When CdTe (at 3390 nm, cubic (-43m), r41) is measured, the Pockels coefficient is 6.8 pm/V. Researchers measured LiNbO3 (at 633 nm, r22, low frequency 10 kHz, 293 K) and found that its Pockels coefficient is 6.8 pm/V. Researchers measured LiNbO3 (at 632.8 nm, r13) and found that its Pockels coefficient is 10.9 pm/V. When GaAs (r41 (only independent component in -43m)) is measured, the Pockels coefficient is 1.6 pm/V. Researchers measured ZnS (at 630 nm, hexagonal, 6mm, r13, clamped, magnitude; sign opposite to r33) and found that its Pockels coefficient is 0.92 pm/V. Researchers measured ZnO (P63mc, at 396 nm, zincite, r51, unclamped) and found that its Pockels coefficient is -3.1 pm/V. When SiO2 (at 630 nm, r41) is measured, the Pockels coefficient is 0.2 pm/V. Researchers measured NaNO2 (at 546 nm, orthorhombic, r42, unclamped) and found that its Pockels coefficient is -3 pm/V. When BaTiO3 (at 633 nm, tetragonal, r33, unclamped, derived from measured constants, 296 K) is measured, the Pockels coefficient is 105 pm/V. Researchers measured CdS (at 3390 nm, hexagonal (6mm), r13) and found that its Pockels coefficient is 3.5 pm/V. Researchers measured Ba3(B3O6)2 (at 633 nm, β, r131 (r51), unclamped, 293 K) and found that its Pockels coefficient is 1.7 pm/V. Researchers measured LiNbO3 (at 633 nm, trigonal 3m, r33, unclamped (low frequency)) and found that its Pockels coefficient is 32.2 pm/V. When HIO3 (at 630 nm, α, r52, 298 K) is measured, the Pockels coefficient is 7 pm/V. When NaNO2 (at 546 nm, mm2, r43, unclamped, X2 as polar axis) is measured, the Pockels coefficient is -1.9 pm/V. When ZnS (at 633 nm, wurtzite, r13, clamped) is measured, the Pockels coefficient is 0.9 pm/V. Researchers measured GaAs (at 10600 nm, r41, 298 K) and found that its Pockels coefficient is 1.51 pm/V.